formula & method & saturation magnetisation [T] \\
\hline
Y3Ga0.6Fe4.4O12 (garnet, 293 K) & experiment & 0.085 \\